## AlN (film, cubic (c-AlN), strained film on MgO(100), 150 mJ, grown at 650 C)
Measured results
unit cell: a = 3.955 Å

## In2.8Pb4Bi3.2Se13 (orthorhombic)
Measured results
unit cell: a = 22.065 Å, b = 27.42 Å, c = 4.127 Å

## Ti0.205Co0.795 (cubic TiCo3)
Measured results
unit cell: a = 3.602 Å

## ZnEuGeS4 (orthorhombic)
Measured results
unit cell: a = 12.234 Å, b = 20.398 Å, c = 20.682 Å